SiO2 (at 333000 nm, quartz, in the basal plane) was studied experimentally, and its refractive index equals 2.113.
H2Ca5(AsO4)4(H2O)4 (at 589 nm, sainfeldite, greatest principal value) was studied experimentally, and its refractive index equals 1.616.
Ca4Al8Si16O48(H2O)16 (at 589 nm, laumontite, middle principal value) was studied experimentally, and its refractive index equals 1.517.
PbCrO4Pb(OH)2 (at 589 nm, least principal value) was studied experimentally, and its refractive index equals 2.42.